Values from experiment

[experimental] Ba3AmO6 ((pseudo-)cubic, pseudo-cubic cell): unit cell = a = 8.81 Å
[experimental] Eu2Si2O7 (type A (tetragonal)): unit cell = a = 6.673 Å, c = 24.338 Å
[experimental] Al8CeCo2 (orthorhombic): unit cell = a = 12.41 Å, b = 14.3 Å
[experimental] DyNa3(P3O9)2(H2O)9 (R-3c): unit cell = a = 30.99 Å, c = 12.951 Å
[experimental] Ni3Sn (P63/mmc, LT, Mg3Cd type): unit cell = a = 5.294 Å
[experimental] Ni10P3Sn (Ni10P3Sn type, annealed at 850 °C, in Ni-P-Sn multiphase sample): unit cell = a = 7.67 Å
[experimental] BaFe12O19 (magnetoplumbite): unit cell = a = 5.89 Å, c = 23.2 Å
[experimental] TmNiGe3 (SmNiGe3 type): unit cell = a = 21.372 Å, b = 4.019 Å, c = 4.003 Å
[experimental] NdMn2Ge1.6Si0.4 (powder, 300 K): unit cell = a = 4.078 Å, c = 10.829 Å
[experimental] YBa2(Cu0.995Co0.005)3O7 (polycrystal, orthorhombic 123, oxygen-annealed, nominal oxygen content 7): unit cell = a = 3.83 Å, b = 3.887 Å, c = 11.662 Å
[experimental] GdTl (Pm-3m, CsCl type): unit cell = a = 3.78 Å
[experimental] CsInSn2S6 (trigonal): unit cell = a = 3.69 Å, c = 25.91 Å